When Mo17O47 (Pba2, orthorhombic, short pair in edge-sharing octahedra, for Mo-Mo) is measured, the bond length is 2.64 Å. Researchers measured Tc (P63/mmc, hcp, for Tc-Tc, 298 K) and found that its bond length is 2.703 Å. Researchers measured Na (for Na-Na) and found that its bond length is 3.7 Å. When Mg(PO2Cl2)2(POCl3)2 (in PO2Cl2 group, one of two inequivalent bonds, for P-Cl) is measured, the bond length is 1.995 Å. Researchers measured CaH2 (SrH2 type, for Ca-H) and found that its bond length is 2.32 Å. When NaNO3 (R-3c, soda niter, six equal cation-anion distances, for Na-O) is measured, the bond length is 2.417 Å. When In2CdS4 (Fd-3m, spinel, for Cd-S) is measured, the bond length is 2.56 Å. When UAlMn (P63/mmc, MgZn2 type (C14), Al and Mn randomly mixed on the B sites, for Al-Mn) is measured, the bond length is 2.55 Å. Researchers measured K3IrCl6 (for Ir-Cl) and found that its bond length is 2.357 Å. When TbOCl (P4/nmm, PbFCl type, for Tb-O) is measured, the bond length is 2.265 Å. When C (graphite, for C-C) is measured, the bond length is 1.415 Å. When CrF2 (rutile type, four of the six M-X bonds, for Cr-F) is measured, the bond length is 2.01 Å. When CoCl2 (CdX2 type (layered), for Co-Cl) is measured, the bond length is 2.508 Å. When Cd(Hg2)2Hg3O4(CrO4)2 (P-1, mean over CrO4 tetrahedron, for Cr-O) is measured, the bond length is 1.65 Å. Researchers measured Y3Fe5O12 (Ia-3d, garnet, dodecahedral c site, longer four bonds, for Y-O) and found that its bond length is 2.43 Å. Researchers measured Ca (Fm-3m, cubic closest packed (A1), for Ca-Ca) and found that its bond length is 3.932 Å.